Values from experiment

- YB66 (Fm-3c): Knoop hardness (lab-measured) 26 GPa
- TaC (Fm-3m, NaCl structure, minimum over indenter orientations and crystal faces): Knoop hardness (lab-measured) 15 GPa
- InSb (F-43m, sphalerite, 25 g load): Knoop hardness (lab-measured) 2.2 GPa
- TiN (ceramic, HK 0.1, 96% dense, grain size 250 nm): Knoop hardness (lab-measured) 14 GPa
- Si3N4 (ceramic, Knoop 100, 293 K): Knoop hardness (lab-measured) 15.5 GPa
- SiC (ceramic, 100 g load, mixed 4H/6H, powder with 1.69 wt% O): Knoop hardness (lab-measured) 28.59 GPa
- TiB2: Knoop hardness (lab-measured) 33.3 GPa
- SiC (ceramic, mixed 4H and 6H, 100 g load, 1 wt% C added, 0.22 wt% O in powder): Knoop hardness (lab-measured) 30.11 GPa